Task: give the experimental result for Fe2SiO4 (400 K).
Answer: elastic constant C44 32 GPa

Task: give the experimental result for CuCl (cubic).
Answer: elastic constant C44 14 GPa